Measured properties

[measured] BaSO4 (Pnma, barite, 298 K): standard entropy = 132 J/(mol K)
[measured] CaC2 (α, 298 K): standard entropy = 70 J/(mol K)
[measured] TlCl (Pm-3m, CsCl type (B2), 298 K): standard entropy = 111 J/(mol K)
[measured] U (α, 298 K): standard entropy = 50 J/(mol K)
[measured] LiI (298 K): standard entropy = 87 J/(mol K)
[measured] KHF2 (298 K): standard entropy = 104 J/(mol K)
[measured] BeF2 (α quartz, 298 K): standard entropy = 53 J/(mol K)
[measured] Mg3Al(CO3)0.5(OH)8(H2O)2.5 (hydrotalcite, 298 K): standard entropy = 411 J/(mol K)
[measured] Co(OH)2 (pink, precipitated, 298 K): standard entropy = 79 J/(mol K)
[measured] Mn(OH)2 (precipitated, 298 K): standard entropy = 99 J/(mol K)
[measured] Ni0.875Se (298.15 K): standard entropy = 68 J/(mol K)
[measured] NaVO3 (monoclinic, 298 K): standard entropy = 114 J/(mol K)